In the laboratory, Fe(OH)2 (298 K) shows a formation enthalpy of -568.19 kJ/mol. According to lab measurements, Li2MoO4 (hexagonal) has a formation enthalpy of -1521 kJ/mol. According to lab measurements, CaSiO3 (wollastonite, 298 K) has a formation enthalpy of -1567.3 kJ/mol. In the laboratory, CaAl4O7 (monoclinic) shows a formation enthalpy of -4023 kJ/mol.